Values from experiment

When CaLa2S4 (I-43d) is measured, the Poisson's ratio is 0.25.
Researchers measured Mo (isotropic-solid value) and found that its Poisson's ratio is 0.305.